Reported measurements

Y3Al5O12 (Ia-3d, at 589 nm, garnet, synthetic crystal) | experimental | refractive index 1.83
CaF2 (at 589 nm, fluorspar) | experimental | refractive index 1.43
H2O (at 589 nm, ice, hexagonal, along c) | experimental | refractive index 1.313
CdO (film, at 500 nm, undoped, cathodic arc film) | experimental | refractive index 2.52
CaF2 (at 633 nm) | experimental | refractive index 1.43
SiO2 (amorphous, at 656.3 nm, fused silica Corning 7940) | experimental | refractive index 1.4564
Ca3Ga2(GeO4)3 (at 589 nm) | experimental | refractive index 1.846
CuGaSe2 (at 800 nm, along c) | experimental | refractive index 2.9759
Ba(ClO4)2(H2O)3 (P63/m, at 589 nm, in the basal plane) | experimental | refractive index 1.533
Ti (at 2000 nm, bulk sample) | experimental | refractive index 4.38
(UO3)4(H2O)9 (at 589 nm, schoepite, least principal value) | experimental | refractive index 1.69
Mg4Fe3Si8O22(OH)2 (at 589 nm, cummingtonite, middle principal value) | experimental | refractive index 1.647
NaCaB5O6(OH)6(H2O)5 (at 589 nm, ulexite, middle principal value) | experimental | refractive index 1.506
GaAs (at 871 nm) | experimental | refractive index 3.655
Mg(UO2)2(AsO4)2(H2O)10 (P42/n, at 589 nm, novacekite II, natural, anomalously biaxial, greatest principal value) | experimental | refractive index 1.637
LiNbO3 (at 1064 nm, doped with 5% MgO, in the basal plane) | experimental | refractive index 2.23